Pb2V2Se2O11 is a semiconductor with a band gap of 2.39 eV. The band gap of PrV2Al20 is 0 eV, as it is metallic.